As measured, YVO4 (I41/amd, along c) is found to have a refractive index of 2.13. ZnSe (at 2000 nm, cubic) was studied experimentally, and its refractive index equals 2.4462. As measured, Ca3SiO5 (at 589 nm, alite, middle principal value) is found to have a refractive index of 1.724. As measured, NaNO3 (at 589 nm, nitratine, mean refractive index) is found to have a refractive index of 1.5. ZnPu(NO3)6(H2O)8 (at 589 nm, least principal value) was studied experimentally, and its refractive index equals 1.55. InP (at 826.6 nm) was studied experimentally, and its refractive index equals 3.46. As measured, C (at 546.1 nm, diamond, type IIA) is found to have a refractive index of 2.4237. As measured, K3Sc(SO4)3 (at 589 nm, monoclinic, least principal value) is found to have a refractive index of 1.531. Ca2BaSi3O9 (at 589 nm, along c) was studied experimentally, and its refractive index equals 1.668. SiC (visible) was studied experimentally, and its refractive index equals 2.65. As measured, Na2Si2O5 (at 589 nm, natrosilite, greatest principal value) is found to have a refractive index of 1.521. ZrSiO4 (at 589 nm, zircon, natural gem, golden-brown, Burma, least principal value) was studied experimentally, and its refractive index equals 1.933. MnSO4(H2O)4 (at 589 nm, least principal value) was studied experimentally, and its refractive index equals 1.511. MnSiO3 (at 589 nm, rhodonite, greatest principal value) was studied experimentally, and its refractive index equals 1.74. As measured, TiO2 (film, indicative value, depends on deposition) is found to have a refractive index of 2.3. As measured, GaAs (near or beyond band gap) is found to have a refractive index of 3.5. As measured, Mg0.95Co0.05TiO3 (film, RF sputtered) is found to have a refractive index of 2.08. As measured, Ca0.81Sr0.19SiO3 (μ, along c) is found to have a refractive index of 1.63. As measured, ZnS (at 589.3 nm, β) is found to have a refractive index of 2.3668. Bi(UO2)O2(OH) (at 589 nm, uranosphaerite, middle principal value) was studied experimentally, and its refractive index equals 1.981. SrVO(SiO3)2 (Ama2, at 589 nm, haradaite, natural, type material contains 4.9% BaO, greatest principal value) was studied experimentally, and its refractive index equals 1.734. KBF4 (Pnma, at 589 nm, orthorhombic, middle principal value) was studied experimentally, and its refractive index equals 1.3245. SiO2 (at 1500 nm, quartz, in the basal plane) was studied experimentally, and its refractive index equals 1.529. As measured, SrSO4 (at 589 nm, celestine, greatest principal value) is found to have a refractive index of 1.635.